Experimental results

- LiH (in helium, 624 K): thermal conductivity (experimental) 4.72 W/(m K)
- Ni (commercial purity, >99%, 296 K): thermal conductivity (experimental) 90 W/(m K)
- Co (P63/mmc, α (hcp), 300 K): thermal conductivity (experimental) 95 W/(m K)
- SiO2 (amorphous, 1273 K): thermal conductivity (experimental) 2.51 W/(m K)
- Sc2O3 (ceramic, 298 K): thermal conductivity (experimental) 12.4 W/(m K)
- Co (300 K): thermal conductivity (experimental) 87 W/(m K)
- TaB2 (P6/mmm, highest literature value, may be lowered by porosity and impurities): thermal conductivity (experimental) 10.9 W/(m K)
- Al2O3 (R-3c, sapphire): thermal conductivity (experimental) 33 W/(m K)
- U0.8Pu0.2O2 (1523 K): thermal conductivity (experimental) 2.6 W/(m K)
- CdSb (298 K): thermal conductivity (experimental) 1 W/(m K)
- C (Fd-3m, diamond, 300 K): thermal conductivity (experimental) 2200 W/(m K)
- AlN (ceramic, hexagonal, 97% dense): thermal conductivity (experimental) 66 W/(m K)
- Cd (300 K): thermal conductivity (experimental) 96.2 W/(m K)
- Ag2Se (P212121, β, orthorhombic, lattice part, approximate value): thermal conductivity (experimental) 0.5 W/(m K)
- Ir (highest-purity specimen, 300 K): thermal conductivity (experimental) 145 W/(m K)
- SiO2 (amorphous, 600 K): thermal conductivity (experimental) 1.75 W/(m K)
- ThO2 (unirradiated, 811 K): thermal conductivity (experimental) 4.64 W/(m K)
- WS2 (monolayer): thermal conductivity (experimental) 32 W/(m K)
- Al67.8Pd22.2Re10.0 (icosahedral quasicrystal, 298 K): thermal conductivity (experimental) 0.76 W/(m K)
- BeO: thermal conductivity (experimental) 294 W/(m K)
- Al (673 K): thermal conductivity (experimental) 230 W/(m K)
- CaSO4 (CaSO4 II (anhydrite)): thermal conductivity (experimental) 4.757 W/(m K)
- GaSb (1.5e+17 carriers per cm³, p-type, 80 K): thermal conductivity (experimental) 180 W/(m K)
- Al2O3 (corundum): thermal conductivity (experimental) 40 W/(m K)